U (alpha, along c, 273 to 473 K) was studied experimentally, and its linear thermal expansion coefficient equals 21 10⁻⁶/K.
As measured, TiB2 (ceramic, hot pressed) is found to have a linear thermal expansion coefficient of 8.2 10⁻⁶/K.
Pr (hexagonal) was studied experimentally, and its linear thermal expansion coefficient equals 6.79 10⁻⁶/K.
As measured, Ni (473 K) is found to have a linear thermal expansion coefficient of 15 10⁻⁶/K.
As measured, MoBe12 (polycrystal, 300 to 922 K) is found to have a linear thermal expansion coefficient of 14 10⁻⁶/K.
Ti (153 to 1133 K) was studied experimentally, and its linear thermal expansion coefficient equals 9.2 10⁻⁶/K.
As measured, CaF2 (Eu-doped) is found to have a linear thermal expansion coefficient of 19.5 10⁻⁶/K.
As measured, Am (dhcp, along c) is found to have a linear thermal expansion coefficient of 6.2 10⁻⁶/K.
MgO (Fm-3m, NaCl type, mean coefficient on heating, labelled alpha-1000) was studied experimentally, and its linear thermal expansion coefficient equals 12.7 10⁻⁶/K.
As measured, Si (150 K) is found to have a linear thermal expansion coefficient of 0.49 10⁻⁶/K.
Se (gray Se) was studied experimentally, and its linear thermal expansion coefficient equals 36.9 10⁻⁶/K.
As measured, Cr (electrodeposited, 293 to 473 K) is found to have a linear thermal expansion coefficient of 7.4 10⁻⁶/K.
CaWO4 (along c, 773 to 1073 K) was studied experimentally, and its linear thermal expansion coefficient equals 22 10⁻⁶/K.
As measured, Eu (298 K) is found to have a linear thermal expansion coefficient of 35 10⁻⁶/K.
As measured, BeO (manufacturer's data) is found to have a linear thermal expansion coefficient of 5.9 10⁻⁶/K.
HfSi2 (298 K) was studied experimentally, and its linear thermal expansion coefficient equals 8.6 10⁻⁶/K.